Laboratory data

Experiments find that NbB (orthorhombic) has a unit cell of a = 3.29 Å.

Experiment gives Mn15Si26 (I-42d, 298 K) a unit cell of a = 5.53 Å.

Experiment gives BaTi0.9Zr0.1O3 (Pm-3m, ceramic, cubic perovskite) a unit cell of a = 4.03 Å.

Experiments find that Ga (orthorhombic, 297 K) has a unit cell of a = 4.53 Å, b = 4.52 Å, c = 7.66 Å.

Experiments find that Mg2Al2SiO5(OH)4 (P63, amesite, hexagonal) has a unit cell of a = 5.31 Å, c = 14.01 Å.

Experiments find that ZrN (fcc) has a unit cell of a = 4.58 Å.

Experiments find that Ge4S6I4 (trigonal) has a unit cell of a = 10.64 Å, c = 9.46 Å.

Experiments find that Sr4V2O6Fe2As2 (42622 type) has a unit cell of a = 3.93 Å, c = 15.67 Å.

Experiments find that Sb2Te3 (R-3m, tetradymite type, 298 K) has a unit cell of a = 4.26 Å, c = 30.46 Å.

Experiment gives NdMg0.5Ti0.5O3 (perovskite, pseudocubic subcell, cube root of volume per formula unit) a unit cell of a = 3.9 Å.

Experiment gives Pd2Sb (naldrettite, orthorhombic) a unit cell of a = 3.39 Å, b = 17.56 Å, c = 6.96 Å.

Experiment gives SmVO4 (I41/amd, ZrSiO4 type) a unit cell of a = 7.22 Å, c = 6.35 Å.

Experiment gives Al2Si2O5(OH)4 (kaolinite, triclinic cell) a unit cell of a = 5.14 Å, b = 8.93 Å, c = 7.37 Å.

Experiments find that La3B3N6 (triclinic) has a unit cell of a = 6.61 Å, b = 6.87 Å, c = 7.8 Å.

Experiments find that Th(MoO4)2 (P-6, α (hexagonal, high-temperature)) has a unit cell of a = 17.6 Å, c = 6.2 Å.

Experiment gives AgInS2 (I-42d, chalcopyrite) a unit cell of a = 5.84 Å, c = 11.18 Å.